Reported measurements

## NH4H2PO4 (at 213.856 nm, relative to air, along c, 298 K)
Measured results
refractive index: 1.5674

## CaF2 (Fm-3m, at 600 nm, fluorite, read from a plotted curve)
Measured results
refractive index: 1.432

## YbBO3 (at 589 nm, middle principal value)
Measured results
refractive index: 1.812

## Au (at 200 nm, 298 K)
Measured results
refractive index: 1.243

## Ti (at 450 nm, probably evaporated film)
Measured results
refractive index: 2.04

## MgAl(SO4)2F(H2O)18 (at 589 nm, greatest principal value)
Measured results
refractive index: 1.438

## CaB2O4(H2O)2 (at 589 nm, uralborite, greatest principal value)
Measured results
refractive index: 1.615

## CsLiBe2Al2Si6O18 (at 589 nm, pezzottaite, mean index)
Measured results
refractive index: 1.61